Reported measurements

(Mg0.4Fe0.6)2SiO4 (Fd-3m, spinel, in vacuum, from Grüneisen-theory fit to measured V/V0, 1041 K) by measurement -> volume thermal expansion coefficient 27.1 10⁻⁶/K